Laboratory data

Ir (1924 K) was studied experimentally, and its linear thermal expansion coefficient equals 10.8 10⁻⁶/K. As measured, Ce2Mg3(NO3)12(H2O)24 (trigonal, in the basal plane, 300 K) is found to have a linear thermal expansion coefficient of 14.7 10⁻⁶/K. NdBa0.5Sr0.5Co2O5.3 (P4/mmm, ceramic, tetragonal double perovskite, mean, in air, 873 to 1173 K) was studied experimentally, and its linear thermal expansion coefficient equals 30.01 10⁻⁶/K. As measured, Si (approximate, silicon substrate) is found to have a linear thermal expansion coefficient of 2.6 10⁻⁶/K.